Measured properties

[measured] Rb (atomisation enthalpy at 298 K, 298 K): cohesive energy = 80.88 kJ/mol
[measured] BeTe: cohesive energy = 661 kJ/mol
[measured] U (enthalpy of atomisation): cohesive energy = 535.6 kJ/mol
[measured] P (atomisation enthalpy): cohesive energy = 316 kJ/mol
[measured] Yb (atomisation enthalpy at 298 K, 298 K): cohesive energy = 152.09 kJ/mol
[measured] S (enthalpy of atomisation of the solid, not 0 K energy): cohesive energy = 279 kJ/mol
[measured] Si (enthalpy of sublimation): cohesive energy = 450 kJ/mol
[measured] Li (sublimation enthalpy): cohesive energy = 161 kJ/mol